Values from experiment

In the laboratory, Si3N4 (amorphous, film) shows a Young's modulus of 258 GPa.